Values from experiment

[measured] I (298 K): density = 4.95 g/cm³
[measured] Cu2CoGeSe4 (orthorhombic, calculated from X-ray cell): density = 5.594 g/cm³
[measured] AlPO4 (berlinite, X-ray density, 298 K): density = 2.618 g/cm³
[measured] Y2Pb(SiS4)2 (from X-ray cell): density = 3.944 g/cm³
[measured] Ge5As2Te8 (trigonal): density = 6.2 g/cm³
[measured] K2Mg(SO4)2(H2O)6 (schönite): density = 2.1 g/cm³
[measured] KTeF5 (Pbcm, 298 K): density = 3.547 g/cm³
[measured] NbN0.75 (γ): density = 8.32 g/cm³
[measured] Ir (printed as specific gravity): density = 22.42 g/cm³
[measured] Au (Fm-3m, fcc, X-ray density, 298 K): density = 19.282 g/cm³
[measured] NiTiO3: density = 5.08 g/cm³
[measured] UO3(H2O)2 (schoepite): density = 4.83 g/cm³
[measured] MgSiO3 (Pnma, orthorhombic perovskite, 298 K): density = 4.108 g/cm³
[measured] Re (hcp, 293 K): density = 21.02 g/cm³
[measured] Nb2N: density = 8.231 g/cm³
[measured] NaNO3 (from specific gravity, 293 K): density = 2.3 g/cm³